Reported measurements

Pb2Ca6(SO4)2(OH)2(H2O)4Mn(Si3O9)2 (C2/m, at 589 nm, roeblingite, least principal value) was studied experimentally, and its refractive index equals 1.654.
As measured, Si (0.5-4 THz, high-resistivity float-zone) is found to have a refractive index of 3.417.
As measured, CaB6O10(H2O)5 (P21/c, at 589 nm, gowerite, greatest principal value) is found to have a refractive index of 1.55.
As measured, Tl2SeO4 (Pnma, at 589 nm, orthorhombic, least principal value) is found to have a refractive index of 1.9493.
CuAl6(PO4)4(OH)8(H2O)4 (P-1, at 589 nm, turquoise, middle principal value) was studied experimentally, and its refractive index equals 1.615.
As measured, Si (at 1529.5 nm, 299 K) is found to have a refractive index of 3.4795.
YF3 (at 589 nm, greatest principal value) was studied experimentally, and its refractive index equals 1.57.
BaTiO3 (at 457.9 nm, tetragonal, melt-grown, in the basal plane, 298 K) was studied experimentally, and its refractive index equals 2.5637.
Mg7Si8O22(OH)2 (at 589 nm, magnesio-anthophyllite, orthorhombic) was studied experimentally, and its refractive index equals 1.602.
NH4Er(SO4)2(H2O)2 (at 589 nm, greatest principal value) was studied experimentally, and its refractive index equals 1.568.
Ge (at 336467 nm, at 891 GHz) was studied experimentally, and its refractive index equals 3.9904.
As measured, Mg1.692Fe0.308SiO4 (Pnma, at 589 nm, olivine, natural crystal, Fe includes minor Mn, middle principal value) is found to have a refractive index of 1.683.
Nb0.67Ti0.33 (at 5000 nm, non-annealed) was studied experimentally, and its refractive index equals 10.8.
As measured, CuSO4K2SO4(H2O)6 (at 589 nm, middle principal value, 298 K) is found to have a refractive index of 1.4864.
CaY2(CO3)4(H2O)4 (at 589 nm, greatest principal value) was studied experimentally, and its refractive index equals 1.626.
As measured, ZnSe (at 5000 nm) is found to have a refractive index of 2.448.